Values from experiment

[measured] LiFe2F6 (tri-rutile): magnetic order = antiferromagnetic
[measured] La0.5Ca0.5Mn0.9Cu0.1O3 (polycrystal, 20 K): magnetic order = antiferromagnetic
[measured] La0.5Ca0.5MnO3 (CE-type, charge-ordered ground state): magnetic order = antiferromagnetic
[measured] CsMnI3: magnetic order = antiferromagnetic
[measured] UNiSn (F-43m, MgAgAs type): magnetic order = antiferromagnetic
[measured] GdCu3Fe4O12 (Im-3, A-site-ordered quadruple perovskite): magnetic order = antiferromagnetic
[measured] Fe3Pt (Pm-3m, L1_2, partially ordered, S = 0.57 to 0.88): magnetic order = ferromagnetic
[measured] CePt2Sn2 (polycrystal, monoclinically distorted polycrystal; tetragonal single crystals do not order): magnetic order = antiferromagnetic
[measured] Sr2FeMoO6 (P4/mmm, double perovskite): magnetic order = ferrimagnetic
[measured] PrMn2Ge2 (I4/mmm, powder, ThCr2Si2 type): magnetic order = ferromagnetic
[measured] EuFe2(As0.7P0.3)2 (Eu sublattice, coexisting with superconductivity): magnetic order = ferromagnetic
[measured] Fe2Ge (P63/mmc, Ni2In type): magnetic order = ferromagnetic
[measured] Ni2MnGa (martensite, 180 K): magnetic order = ferromagnetic
[measured] GdCo12B6 (polycrystal, SrNi12B6 type): magnetic order = ferrimagnetic
[measured] NiF2 (P42/mnm, rutile, canted, weak ferromagnetism): magnetic order = antiferromagnetic
[measured] CePt2In7 (I4/mmm, powder): magnetic order = antiferromagnetic
[measured] RbNi0.75Co0.25F3 (6H): magnetic order = ferrimagnetic
[measured] Fe3AlC0.66 (Pm-3m, perovskite, carbon content approximate): magnetic order = ferromagnetic
[measured] FeOOH (β): magnetic order = antiferromagnetic
[measured] YFe2 (Fd-3m, MgCu2 type): magnetic order = ferrimagnetic
[measured] Cr2Si2Te6: magnetic order = ferromagnetic
[measured] NiPS3 (C2/m, monoclinic, zigzag): magnetic order = antiferromagnetic
[measured] UCr2Si2 (I4/mmm, ThCr2Si2 type): magnetic order = antiferromagnetic
[measured] YCrO3 (perovskite): magnetic order = antiferromagnetic